InSb (photothreshold) | measured | ionisation energy 4.77 eV
Ar (solid, 4.2 K) | measured | ionisation energy 13.8 eV
CsCl | measured | ionisation energy 7.71 eV
Si | measured | ionisation energy 5.1 eV
HgTe | measured | ionisation energy 5.5 eV
GaAs ((100) face, 4x6 reconstruction) | measured | ionisation energy 5.05 eV
Ge ((111) face) | measured | ionisation energy 4.8 eV
Ge (photoemission threshold) | measured | ionisation energy 4.9 eV
Si (sum of gap and electron affinity) | measured | ionisation energy 5.1 eV
EuTe (Fm-3m) | measured | ionisation energy 4.6 eV
Cs2Te (approximate photoemission threshold, pure material without excess Cs) | measured | ionisation energy 3.5 eV
CuSbS2 (not thermally treated, after in vacuo surface cleaning, residual Na and oxide) | measured | ionisation energy 4.98 eV